Measured properties

Ag (fcc, along [111]) by measurement -> Young's modulus 115 GPa
Pb0.47Sn0.53Te (Fm-3m, NaCl type, along [110], 298 K) by measurement -> Young's modulus 46.2 GPa
Al2O3 (ceramic, 298 K) by measurement -> Young's modulus 400 GPa
Y by measurement -> Young's modulus 64 GPa
Pt (quasi-isotropic, 298 K) by measurement -> Young's modulus 176.23 GPa
Au (in tension) by measurement -> Young's modulus 75.8 GPa
Mg by measurement -> Young's modulus 43.6 GPa
Rh (Fm-3m, fcc, annealed, 298 K) by measurement -> Young's modulus 380 GPa
InSb (along [111], 298 K) by measurement -> Young's modulus 74.5 GPa
Re (293 K) by measurement -> Young's modulus 459.9 GPa
Si by measurement -> Young's modulus 155.8 GPa
Dy by measurement -> Young's modulus 63.2 GPa
InP (F-43m, zincblende, along [001]) by measurement -> Young's modulus 61 GPa
Zr0.97Y0.06O2.03 (ceramic, tetragonal, dynamic modulus, Y-TZP with 3 mol% Y2O3, first material, 298 K) by measurement -> Young's modulus 208 GPa
C (polycrystal, graphite, pyrolytic graphite, along c, 2477 K) by measurement -> Young's modulus 3.4 GPa
AlB2 (platelets, tensile, in platelet plane) by measurement -> Young's modulus 500 GPa
ZnO by measurement -> Young's modulus 111 GPa
Si (film, polycrystalline LPCVD film, annealed at 1000 C) by measurement -> Young's modulus 163 GPa
Be (150 K) by measurement -> Young's modulus 293 GPa
C (Fd-3m, diamond, from measured elastic constants, along [100]) by measurement -> Young's modulus 1053 GPa
ZrO2 (ceramic) by measurement -> Young's modulus 238 GPa
FeB (orthorhombic) by measurement -> Young's modulus 588.4 GPa
SiO2 (amorphous, silica glass, 293 K) by measurement -> Young's modulus 73 GPa
Cu (polycrystal, annealed, 298 K) by measurement -> Young's modulus 115 GPa